Mn3O4 (powder, tetragonal, solvothermal synthesis at 180 C) was studied experimentally, and its unit cell equals a = 5.778 Å, c = 9.458 Å.
Ba7Nb4MoO20 (P-3m1, powder, 7H polytype, hydrated, 298 K) was studied experimentally, and its unit cell equals a = 5.866 Å, c = 16.533 Å.
As measured, Fe8O8(OH)6SO4 (P4/m, schwertmannite) is found to have a unit cell of a = 10.66 Å, c = 6.04 Å.
Ge (experimental reference value) was studied experimentally, and its unit cell equals a = 5.65 Å.
Gd2Zr2O7 (Fd-3m, powder, pyrochlore, approximate, 1373 K) was studied experimentally, and its unit cell equals a = 10.65 Å.
TbVO3 (orthorhombic) was studied experimentally, and its unit cell equals a = 5.325 Å, b = 5.606 Å, c = 7.614 Å.
As measured, Tb (α' orthorhombic, 200 K) is found to have a unit cell of a = 3.6 Å, b = 6.25 Å, c = 5.71 Å.
CaNH4P3O9 (monoclinic, P21/n setting) was studied experimentally, and its unit cell equals a = 7.446 Å, b = 12.461 Å, c = 10.05 Å.
As measured, CsHgBr3 (perovskite) is found to have a unit cell of a = 5.77 Å.
Tl4SiSe4 was studied experimentally, and its unit cell equals a = 11.664 Å, b = 7.277 Å, c = 24.903 Å.
TiC (cubic) was studied experimentally, and its unit cell equals a = 4.328 Å.
As measured, Co(NH3)5Cl3 (orthorhombic cell) is found to have a unit cell of a = 13.26 Å, b = 10.34 Å, c = 6.72 Å.
Nb2C (α, orthorhombic) was studied experimentally, and its unit cell equals b = 4.974 Å.
Al2O3 (κ, hexagonal cell) was studied experimentally, and its unit cell equals a = 9.71 Å, c = 17.86 Å.
Ca2SiO4 (P-3m1, powder, α, 1773 K) was studied experimentally, and its unit cell equals a = 5.527 Å.
As measured, Ca4Na2La4Si2P4O24(OH)2 (apatite) is found to have a unit cell of a = 9.51 Å, c = 7 Å.